When Se (α monoclinic (red)) is measured, the density is 4.5 g/cm³. When KPb1.5ZnCu6O2(SeO3)2Cl10 (prewittite, calculated from X-ray cell) is measured, the density is 3.9 g/cm³. Researchers measured KTiO2F (Pm-3m, cubic perovskite) and found that its density is 3.7 g/cm³. Researchers measured Ca2SiO4 (Pnma, powder, γ (calico-olivine)) and found that its density is 3 g/cm³. When CaAl2Si2O8 (anorthite, natural crystals from drusy cavities, slightly impure) is measured, the density is 2.8 g/cm³. When K2HgSnSe4 (tetragonal, calculated from the unit cell, 203 K) is measured, the density is 5.2 g/cm³. Researchers measured TlFe2S3 (picotpaulite) and found that its density is 5.2 g/cm³. When Bi7CuPb3S10Se4 (P21/m, nordströmite, X-ray density) is measured, the density is 7.1 g/cm³. When Se (β monoclinic, 293 K) is measured, the density is 4.4 g/cm³. Researchers measured MgB6O7(OH)6(H2O)2 (Pbca, aksaite, measured specific gravity) and found that its density is 2 g/cm³. Researchers measured CaSiO3 (wollastonite, natural mineral, near-ideal composition) and found that its density is 2.9 g/cm³. Researchers measured Ga (Cmce, orthorhombic, 293 K) and found that its density is 5.9 g/cm³.